Reported measurements

[experimental] Sn (pure, 293 K): thermal conductivity = 64 W/(m K)